Measured properties

Experiments find that P (black phosphorus, photon energy 1.3-3.2 meV, along c) has an electron mass of 0.083 m_e.
Experiment gives KCl (polaron) an electron mass of 0.92 m_e.
Experiment gives InSb (conduction band minimum at k=0) an electron mass of 0.014 m_e.
Experiments find that InSb (3.5e+17 carriers per cm³, n-type, optical mass at low carrier concentration, 298 K) has an electron mass of 0.023 m_e.